| composition | density [g/cm³], measured |
|---|---|
| InN (P63mc, wurtzite, 300 K) | 6.8 |